Values from experiment

Measurements on GaAs yield an ionisation energy of 5.4 eV.
Measurements on MgO (film, 2 nm film on Mo(100) or W(110)) yield an ionisation energy of 6.7 eV.